Experimental results

[measured] PbMg0.2233Nb0.4467Ti0.33O3 (rhombohedral, single domain state): piezoelectric coefficient d22 = 1340 pC/N
[measured] Li2SO4(H2O) (Y-cut, thickness extensional): piezoelectric coefficient d22 = 16.3 pC/N
[measured] Li2SO4(H2O): piezoelectric coefficient d22 = 18.3 pC/N
[measured] Ag3AsS3 (proustite): piezoelectric coefficient d22 = 12.1 pC/N
[measured] LiNbO3: piezoelectric coefficient d22 = 20 pC/N
[measured] Ca3(VO4)2 (R3c, II, trigonal): piezoelectric coefficient d22 = -1.5 pC/N